Measured properties

In the laboratory, Ca2Al2SiO7(H2O)5.5 (AFm, 298 K) shows a standard entropy of 454.8 J/(mol K).
According to lab measurements, CaC2 (α, 298 K) has a standard entropy of 70.3 J/(mol K).